Measured properties

compound & method & monoclinic angle β [°] \\
\hline
CuF2(H2O)2 (298 K) & experiment & 100 \\
YbTaS3 (YbTaS3 type, monoclinic) & experiment & 91 \\
Cs6Al2P4 (monoclinic) & experiment & 100 \\
Cu9S5 (roxbyite) & experiment & 90 \\